Measurements on Pb (specific gravity at 60/60 F) yield a density of 11.337 g/cm³.

By experiment, one obtains for C (Fd-3m, diamond, relative density, typical value) a density of 3.52 g/cm³.

Measurements on Na2SO4 (orthorhombic, from aqueous solution) yield a density of 2.68 g/cm³.

By experiment, one obtains for Rb (bcc, 293 K) a density of 1.533 g/cm³.

Measurements on Al2O3 (ceramic, sintered) yield a density of 3.96 g/cm³.

Measurements on CdHo2S4 (Fd-3m, spinel, calculated from lattice parameter) yield a density of 5.35 g/cm³.

Measurements on Mg (P63/mmc, hcp, 293 K) yield a density of 1.745 g/cm³.

By experiment, one obtains for Sm2O3 (specific gravity) a density of 7.4 g/cm³.

By experiment, one obtains for Mo (given as specific gravity, 293 K) a density of 10.22 g/cm³.

By experiment, one obtains for Mg3P2 (anti-Mn2O3 type, 298 K) a density of 2.06 g/cm³.

By experiment, one obtains for Ca2MnO4 (I4/mmm, powder, K2NiF4 type, from measured lattice constants, 298 K) a density of 4.067 g/cm³.

Measurements on ZnCl2 (tetragonal, 298 K) yield a density of 2.91 g/cm³.

By experiment, one obtains for Pt0.823Ru0.177 (293 K) a density of 19.9 g/cm³.

Measurements on AlN (ceramic, hot-pressed, porosity below 1%) yield a density of 3.23 g/cm³.

By experiment, one obtains for K3Yb(OB(OH)2)2(HOPO3)2 (trigonal, calculated from X-ray cell) a density of 2.942 g/cm³.

Measurements on SiO2 (α-quartz, ambient conditions) yield a density of 2.647 g/cm³.

Measurements on S (fibrous pseudo-hexagonal, low-pressure form) yield a density of 2.01 g/cm³.

By experiment, one obtains for Cu2O (cuprite, given as specific gravity) a density of 6 g/cm³.

Measurements on WF6 (cubic, calculated from lattice constant) yield a density of 3.99 g/cm³.

By experiment, one obtains for CaSO4 (anhydrite, printed as specific gravity) a density of 2.9 g/cm³.

By experiment, one obtains for ZnFe(SO4)2(OH)(H2O)4 (P21/m, chaidamuite, measured specific gravity) a density of 2.722 g/cm³.

By experiment, one obtains for CdIn2O4 (Fd-3m, powder, spinel) a density of 6.92 g/cm³.

By experiment, one obtains for Al2O3 (alpha) a density of 3.97 g/cm³.

Measurements on FeCr2S4 (Fd-3m, daubréelite) yield a density of 3.842 g/cm³.

Measurements on AlN (ceramic, calculated from lattice constants) yield a density of 3.26 g/cm³.

By experiment, one obtains for LiCdBO3 (P-6, hexagonal) a density of 4.5 g/cm³.

Measurements on AlSi5N7O (β, calculated from lattice parameters) yield a density of 3.152 g/cm³.

Measurements on Na3LiTi2O2(Si2O6)2(H2O)2 (C2/c, lintisite, measured specific gravity) yield a density of 2.77 g/cm³.

By experiment, one obtains for Na0.38K0.12Ca1.8Mg5.2Al0.23Si7.8O22(OH)1.3F0.7 (C2/m, tremolite, from X-ray cell) a density of 3.01 g/cm³.

By experiment, one obtains for Cu2Al2(AsO4)2(OH)4(H2O) (luetheite, monoclinic, calculated from X-ray cell) a density of 4.4 g/cm³.

Measurements on Pb3B(PO4)3 (orthorhombic, X-ray density from cell) yield a density of 5.851 g/cm³.

Measurements on WC (directly measured density) yield a density of 15.7 g/cm³.